When B (atomisation enthalpy at 300 K, 300 K) is measured, the cohesive energy is 130 kcal/mol.
Researchers measured Pr and found that its cohesive energy is 85.8 kcal/mol.
Researchers measured Yb (heat of sublimation at 25 °C, 298 K) and found that its cohesive energy is 38.2 kcal/mol.
Researchers measured Gd (heat of sublimation at 25 C, 298 K) and found that its cohesive energy is 95.347 kcal/mol.